Experimental results

[experimental] CaCO3 (Pnma, at 589 nm, aragonite, vibration along a, middle principal value): refractive index = 1.681
[experimental] NaCa2Al5Si13O36(H2O)14 (at 589 nm, stilbite, least principal value): refractive index = 1.492
[experimental] K2Mg(CO3)2(H2O)4 (at 589 nm, greatest principal value): refractive index = 1.535
[experimental] (NH4)2(UO2)(NO3)4(H2O)2 (at 589 nm, monoclinic, least principal value): refractive index = 1.508